The bandgap of Sn3Th is 0 eV, as it is metallic. The bandgap of Os3Th7 is 0 eV, as it is metallic.